Reported measurements

Ti4AlN2.9 (413 MAX phase, along a) by measurement -> linear thermal expansion coefficient 8.3 10⁻⁶/K